| composition | density [g/cm³], experimental |
|---|---|
| Ga2O3 (corundum, calculated from unit cell) | 6.44 |
| NaHg(CN)2Cl(H2O) (Pbca) | 3.32 |
| MnO2 (tetragonal) | 5.026 |
| Ca48Mg16Al3(BO3)15(CO3)18(SiO4)12Cl2(OH)6(H2O)3 (harkerite) | 2.96 |
| Al3(PO4)2(OH)3(H2O)5 (wavellite) | 2.34 |
| Pu (ε, bcc, X-ray density for Pu atomic weight 244, 773 K) | 16.856 |
| UO2 (ceramic, typical dense refractory, porosity 0-5%) | 10.96 |
| Cu2Se (berzelianite) | 6.71 |
| PbSeO4 (P21/c, powder, α) | 6.49 |
| Rb4Th(NCS)8 (298 K) | 2.513 |
| Ca3Fe3(PO4)4(OH)3(H2O)8 (calcioferrite) | 2.53 |
| GeI4 (cubic, specific gravity 26/26 °C, 299 K) | 4.322 |
| Ca4Al2O7(H2O)19 (α1) | 1.76 |
| Ag3SbS3 (R3c, pyrargyrite, calculated from cell) | 5.855 |
| NaBeSi3O7(OH) (epididymite) | 2.55 |
| Ca12Al2Si18O51(H2O)18 (tacharanite) | 2.33 |